Values from experiment

| formula | ferroelectric Curie temperature [°C], lab-measured |
|---|---|
| Sr2KNb5O15 (tungsten bronze) | 156 |
| Pb0.78La0.22TiO3 (ceramic, tetragonal, nominal composition, pore-free) | 85 |
| LiTaO3 (LiNbO3 type) | 620 |
| (Pb(Mg0.3333Nb0.6667)O3)0.67(PbTiO3)0.33 (perovskite, approximate value, at morphotropic phase boundary composition) | 150 |
| BaLi0.6Al1.4F1.2O2.8 | 148 |
| LiNbO3 (approximate, melt-grown) | 1200 |
| Bi0.71Ba0.29Fe0.696Ti0.297Zn0.007O3 (ceramic, perovskite, coarse-grained, doped with 0.22 wt% MnO2) | 513 |
| Ba0.85Ca0.15Ti0.9Hf0.1O3 (ceramic, rhombohedral-orthorhombic-tetragonal phase boundary) | 83 |
| LiNbO3 (stoichiometric, undoped) | 1200 |
| Ba0.67Sr0.33TiO3 | 27 |
| Cd2(NH4)2(SO4)3 | -181 |
| BiFeO3 | 825 |
| Pb(Ni0.3333Nb0.6667)O3 (relaxor) | -120 |
| Cd2Nb2O7 (pyrochlore type) | -88 |
| Pb(Zn0.3Nb0.6Ti0.1)O3 (perovskite, morphotropic phase boundary composition) | 175 |
| Pb0.965Sr0.035(Sc0.04Mg0.0533Ni0.0867Nb0.32Zr0.135Ti0.365)O3 (perovskite, morphotropic phase boundary composition) | 135 |